When BaTiO3 is measured, the Knoop hardness is 580 kgf/mm².
When LiF (600 g load) is measured, the Knoop hardness is 102 kgf/mm².
When Si (Fd-3m, diamond, 298 K) is measured, the Knoop hardness is 950 kgf/mm².
When LiF (Fm-3m, (110) face, rocksalt, along [001]) is measured, the Knoop hardness is 98 kgf/mm².
Researchers measured GaAs (F-43m, zincblende) and found that its Knoop hardness is 600 kgf/mm².
When Al (100 g load, polished specimen later cratered by particle impact) is measured, the Knoop hardness is 22 kgf/mm².
Researchers measured As2S3 (amorphous, glass, 100 g load) and found that its Knoop hardness is 109 kgf/mm².
When CdTe is measured, the Knoop hardness is 61 kgf/mm².
Researchers measured V (Im-3m, (001) face, bcc, along [110]) and found that its Knoop hardness is 79 kgf/mm².
Researchers measured ZnS (F-43m, zincblende, Cr2+-doped laser material, 300 K) and found that its Knoop hardness is 160 kgf/mm².
Researchers measured MgF2 (polycrystal, Irtran 1) and found that its Knoop hardness is 575 kgf/mm².
When CaF2 (Fm-3m, fluorite) is measured, the Knoop hardness is 181 kgf/mm².
Researchers measured NiAl ((100) face, 500 g load, long axis of indenter along <110>, along <110>) and found that its Knoop hardness is 261 kgf/mm².
When SiC (ceramic, 2 kg load, about 3.13 g/cm3) is measured, the Knoop hardness is 1924 kgf/mm².
When MgO (perpendicular to cleavage planes, 600 g load) is measured, the Knoop hardness is 692 kgf/mm².
Researchers measured Co (polycrystal, 25 g load, as-received rod, finely twinned) and found that its Knoop hardness is 294 kgf/mm².
Researchers measured W (Im-3m, (110) face, bcc, along [001]) and found that its Knoop hardness is 409 kgf/mm².
When CaB6 (cubic) is measured, the Knoop hardness is 2700 kgf/mm².
Researchers measured C (Fd-3m, (100) face, diamond, 300 K) and found that its Knoop hardness is 10300 kgf/mm².
When SiC (F-43m, 3C, 300 K) is measured, the Knoop hardness is 3980 kgf/mm².
Researchers measured B (100 g load, arc-melted, purity above 99.5%) and found that its Knoop hardness is 3300 kgf/mm².
When PbS (galena) is measured, the Knoop hardness is 70 kgf/mm².
Researchers measured TlCl0.7Br0.3 and found that its Knoop hardness is 30 kgf/mm².
When AlN (ceramic, 100 g load, 298 K) is measured, the Knoop hardness is 1225 kgf/mm².